Values from experiment

compound & method & static permittivity \\
\hline
Ca3NbGa3Si2O14 (P321, langasite type, along a, 298 K) & experiment & 18 \\
S (orthorhombic, static (infinite wavelength), along c) & experiment & 4.8 \\
ZnS (ZnS structure) & experiment & 8.3 \\
SiO2 (quartz, free (constant stress), along c) & experiment & 4.6 \\
RbH2PO4 (clamped, in the basal plane) & experiment & 42 \\
Y2BaCu0.25Zn0.75O5 (ceramic, at 9.95 GHz) & experiment & 15 \\
Pb0.88La0.12(Zr0.40Ti0.60)0.97O3 (ceramic) & experiment & 1300 \\
NaAgMoO4 (ceramic, microwave frequency) & experiment & 7.9 \\
Co4Nb2O9 (ceramic, at microwave frequency) & experiment & 16 \\
Bi2(Zn0.3333Ta0.6667)2O7 (ceramic, at 1 MHz) & experiment & 67 \\
C (Fd-3m, polycrystal, diamond, CVD, at 1 MHz) & experiment & 5.7 \\
NaNO2 (largest value, 300 K) & experiment & 8 \\
Al2O3 (nominal value for microwave substrate) & experiment & 9.9 \\
SiO2 (quartz, along x) & experiment & 4.6 \\
KH2PO4 (point group -42m, in the basal plane) & experiment & 42 \\
MgO (room or low temperature, not distinguished) & experiment & 9.6 \\
BaSO4 (barite, at radio frequency, along a) & experiment & 7.1 \\
ZnO (clamped; hexagonal, class 6mm, in the basal plane) & experiment & 8.6 \\
HgS (P3221, α, along c) & experiment & 24 \\
SrZrO3 (ceramic, at 11 GHz) & experiment & 30 \\
Pb(Mg0.3333Nb0.6667)0.7Ti0.3O3 (after DC poling, along plate thickness) & experiment & 6190 \\
Na0.5Bi4.5Ti4O15 (ceramic, bismuth layer-structured, m=4, 298 K) & experiment & 140 \\
KH2PO4 (unclamped, low frequency, in the basal plane) & experiment & 42 \\
Ba10Ta7.28Ti0.9O30 (ceramic, microwave frequency) & experiment & 35 \\